composition & method & density [g/cm³] \\
\hline
MoSe2 (P63/mmc, 2H) & experiment & 6.9 \\
Ca3(PO4)2 (P63/mmc, α′-TCP, theoretical density from cell, high-temperature polymorph) & experiment & 2.702 \\
MgSiO3 (clinoenstatite, 298 K) & experiment & 3.19 \\
GeF4 (solid) & experiment & 3.148 \\
Ag3AsO4 (cubic, 298 K) & experiment & 6.657 \\
PbAl3(AsO4)(SO4)(OH)6 (hidalgoite, rhombohedral) & experiment & 4.27 \\
BaO2(H2O2)2 (γ) & experiment & 3.56 \\
CeDyPbSi2S8 (trigonal, calculated from lattice parameters) & experiment & 4.507 \\
BiOI (tetragonal) & experiment & 8.01 \\
Gd2S3 (orthorhombic) & experiment & 6.15 \\
Sn (white, given as specific gravity) & experiment & 7.31 \\
Mo2B & experiment & 9.26 \\
U (polycrystal, as cast, 298 K) & experiment & 19.1 \\
NaK2GaAs2 (X-ray density) & experiment & 3.25 \\
SiO2 (amorphous, 99.5% silica glass, nominal) & experiment & 2.2 \\
EuCl2 (Pnma, PbCl2 type, 298 K) & experiment & 4.856 \\
Cu3AsS4 (Pmn21, enargite, calculated from X-ray cell) & experiment & 4.4 \\
KDyO2 (R-3m, powder, α-NaFeO2 type, directly measured, not X-ray density) & experiment & 5.95 \\
MgV3O8 (orthorhombic, observed density) & experiment & 3.39 \\
PuSi (orthorhombic) & experiment & 10.15 \\
ZrC (face-centred cubic, theoretical density) & experiment & 6.66 \\
Fe3C (cohenite) & experiment & 7.729 \\
Be (298 K) & experiment & 1.842 \\
S4N4 (P21/c, monoclinic) & experiment & 2.2 \\
W (cubic, 298 K) & experiment & 19.257 \\
Pb6(CrO4)3(CO3)O2 (beresowite) & experiment & 6.69 \\
Mn(UO2)2V2O8(H2O)4 (Pnma, fritzscheite) & experiment & 4.39 \\
Bi2Te3 (solid at melting point, 858 K) & experiment & 7.5 \\
MnTe (P63/mmc, α, NiAs type, from older lattice constants) & experiment & 6.14 \\
GdP & experiment & 6.668 \\
ZnIn2Se4 (tetragonal, calculated from X-ray cell) & experiment & 5.443 \\
(CaO)2(Al2O3)(H2O)5 & experiment & 2.09 \\